Values from experiment

compound & method & defect level below the conduction band [meV] \\
\hline
ZnO (donor, Al on Zn site, second of two listed values, for Al) & experiment & 53 \\
SiC (F-43m, film, 3C, donor, shallowest level, extrapolated to zero doping, for N) & experiment & 51.9 \\
GaP (donor, III site, for Sn) & experiment & 72 \\
Ge (Fd-3m, diamond structure, donor, substitutional, for P) & experiment & 12 \\
SiC (P63mc, 6H, donor, C site, hexagonal site, lightly doped, for N) & experiment & 85 \\
Ga2O3 (C2/m, β, donor, donor density 1.4e17 cm-3, EFG bulk, for Si) & experiment & 31 \\
SiC (F-43m, 3C, donor, C site, for N) & experiment & 57 \\
Si (donor, ground state A1, for P) & experiment & 45.7 \\
Ge (donor, neutral Sb ionization threshold, strained surface layer (high-stress case), low temperature, for Sb) & experiment & 9.9 \\
Ge (for Fe) & experiment & 270 \\
Si (--/- transition, for divacancy) & experiment & 230 \\
SiC (4H, donor, hexagonal site, Nd 1.9e17 cm-3, for N) & experiment & 40 \\
GaP (donor B, interstitial Li on P-type site, C3v symmetry, for Li) & experiment & 88.3 \\
Si (donor, excited state 2p±, for Sb) & experiment & 6.3 \\
Ge (neutral donor, ionization energy, for Bi) & experiment & 12.68 \\
ZnO (P63mc, wurtzite, donor, O site, liquid-helium temperature, for H) & experiment & 47 \\